Laboratory data

compound, source, bulk modulus [GPa]
"V (isothermal, K' fixed at ultrasonic value)", experimental, 154
"LiIO3 (hexagonal, Hill average of measured adiabatic single-crystal elastic constants, 298 K)", experimental, 37.01
"GaSb (cubic, from single-crystal elastic constants, 298 K)", experimental, 56.4
"PbSe (cubic, from elastic constants)", experimental, 54
Ar (solid), experimental, 1.6
SiO2 (quartz), experimental, 37.7
Th, experimental, 57.8
"LuFe2O4 (powder, 298 K)", experimental, 138
LiF (isothermal), experimental, 62.7
"Fe2SiO4 (Pnma, fayalite, adiabatic, Hashin-Shtrikman average from measured single-crystal stiffnesses, 298 K)", experimental, 134
EuTe (Fm-3m), experimental, 40
"FeCO3 (Pmm2, siderite II, low-spin state, isothermal, extrapolated to zero pressure, K' fixed at 4, 298 K)", experimental, 251
"Pb (isothermal, 300 K)", experimental, 41.8
Fe (bcc), experimental, 160
"Se70Ge30 (amorphous, glass)", experimental, 11.7
"C (Fd-3m, diamond, 295 K)", experimental, 444